FeF2 (P42/mnm, rutile, apical bond, two per octahedron, for Fe-F) | measured | bond length 2 Å
MnSb (P63/mmc, NiAs type, for Mn-Sb) | measured | bond length 2.8 Å
WSCl4 (P-1, for W-S) | measured | bond length 2.1 Å
MnNiGe0.95In0.05 (for Ge-Mn, 298 K) | measured | bond length 2.7 Å
Au (Fm-3m, fcc, listed as at melting point, for Au-Au) | measured | bond length 2.9 Å
Co2SiO4 (Imma, beta (modified spinel), mean, M3 octahedron, for Co-O) | measured | bond length 2.1 Å
NaB3O5 (α, 5-coordinate Na site, for Na-O) | measured | bond length 2.5 Å
BaZnBi2 (I4/mmm, SrZnBi2 type, for Zn-Bi) | measured | bond length 2.8 Å
LaSrAlO4 (apical oxygen, longer than octahedron average, for Al-O, along c) | measured | bond length 2 Å
BN (borazon, for B-N) | measured | bond length 1.6 Å
CaMnO3 (Pnma, powder, orthorhombic perovskite, shorter Mn-O(2) bond, for Mn-O, 298 K) | measured | bond length 1.9 Å
Y3Ga5O12 (Ia-3d, garnet, tetrahedral site, for Ga-O) | measured | bond length 1.8 Å
Cu2OCl2 (Fddd, for Cu-O) | measured | bond length 1.9 Å
CsH (Fm-3m, rock-salt, for Cs-H) | measured | bond length 3.2 Å
BaLi4 (shortest of 14 Ba-Li distances, for Ba-Li) | measured | bond length 3.8 Å
PbMoO4 (I41/a, scheelite, mean distance in tetrahedron, for Mo-O) | measured | bond length 1.8 Å
RhBi (P63/mmc, NiAs type, for Rh-Bi) | measured | bond length 2.8 Å
Mg6.6Fe0.4(SiO4)3F(OH) (Pnma, humite, mean over Si1 tetrahedron, for Si-O) | measured | bond length 1.6 Å
NiBi (NiAs type, for Ni-Bi) | measured | bond length 2.7 Å
CuFeO2 (delafossite, in-plane Cu-Cu contact, not the shortest distance in the crystal, for Cu-Cu) | measured | bond length 3 Å
Ni (Fm-3m, fcc, for Ni-Ni) | measured | bond length 2.5 Å
NiF2 (rutile type, the other two bonds of the octahedron, for Ni-F) | measured | bond length 2 Å
NaWO3 (perovskite, for Na-O) | measured | bond length 2.7 Å
Co (P63/mmc, hcp, for Co-Co, 298 K) | measured | bond length 2.5 Å
Tl2Ba2CuO6 (I4/mmm, tetragonal Tl-2201, for Ba-O, 298 K) | measured | bond length 2.7 Å
Hg (body-centred tetragonal, phase obtained after pressure, for Hg-Hg, 77 K) | measured | bond length 2.8 Å
V4O9 (Pnma, orthorhombic, shortest V-O distance, at V(2), for V-O) | measured | bond length 1.6 Å
Al0.015V0.985O2 (T (triclinic), short distance in V(1) chain, for V-V, 298 K) | measured | bond length 2.5 Å
Na2VO(SO4)2 (P212121, short vanadyl bond, for V-O) | measured | bond length 1.6 Å
RuO2 (P42/mnm, rutile, metal-metal distance along c axis, undistorted rutile, for Ru-Ru, along c) | measured | bond length 3.1 Å
CsPd2F5 (Imma, orthorhombic, octahedral Pd site, axial, for Pd-F) | measured | bond length 2.2 Å
NbNiP2 (Pnma, orthorhombic, in zigzag P chains along b, for P-P) | measured | bond length 2.8 Å